Laboratory data

By experiment, one obtains for Ge (1200 K) a thermal conductivity of 17 W/(m K).
Measurements on CaCl2(H2O)6 (296 K) yield a thermal conductivity of 1 W/(m K).
By experiment, one obtains for Al6Si2O13 (ceramic, mullite, 1673 K) a thermal conductivity of 3.5 W/(m K).
Measurements on Pb (solid at melting point, 600 K) yield a thermal conductivity of 30 W/(m K).
Measurements on CaAl2Si2O8 (anorthite, 295 K) yield a thermal conductivity of 1.7 W/(m K).
By experiment, one obtains for Y4Al2O9 (ceramic, monoclinic, approximate minimum value, 1273 K) a thermal conductivity of 1.8 W/(m K).
Measurements on C (film, diamond, microcrystalline, 2 um grains, 3.4 um thick, 298 K) yield a thermal conductivity of 551 W/(m K).
By experiment, one obtains for (GeTe)0.95(Bi2Te3)0.05 (p-type, 873 K) a thermal conductivity of 2 W/(m K).
By experiment, one obtains for KBr (cubic, 80 K) a thermal conductivity of 14 W/(m K).
By experiment, one obtains for Y2.7Yb0.3Al5O12 (approximate value) a thermal conductivity of 7 W/(m K).
By experiment, one obtains for Si3N4 (ceramic, 298 K) a thermal conductivity of 30 W/(m K).
By experiment, one obtains for B (298 K) a thermal conductivity of 30 W/(m K).
Measurements on Ag (373 K) yield a thermal conductivity of 410 W/(m K).
By experiment, one obtains for TaB2 (P6/mmm, highest literature value, may be lowered by porosity and impurities) a thermal conductivity of 11 W/(m K).
By experiment, one obtains for W (bcc) a thermal conductivity of 153 W/(m K).
Measurements on Ni0.78Cr0.22 (nominal binary alloy, composition converted from weight %, 293 K) yield a thermal conductivity of 12 W/(m K).